When Ag (film, at 550 nm, evaporated mirror coating) is measured, the extinction coefficient is 3.4.

Researchers measured PbS (at 632.8 nm) and found that its extinction coefficient is 1.4.